formula & method & second-harmonic coefficient [pm/V] \\
\hline
KNbO3 (orthorhombic (mm2), d24, fundamental 1064 nm where available) & experiment & -12.8 \\
KTiOAsO4 (d32) & experiment & 4.2 \\